{"formula": "W (metallic wire)", "source": "measured", "density [kg/m³]": 19300}
{"formula": "Al (600 K)", "source": "measured", "density [kg/m³]": 2639}